{"formula": "K2W8O25 (orthorhombic superstructure cell)", "source": "experimental", "unit cell": "a = 7.302 Å, c = 7.627 Å"}
{"formula": "YOs2 (P63/mmc, MgZn2 type (C14))", "source": "experimental", "unit cell": "a = 5.307 Å, c = 8.786 Å"}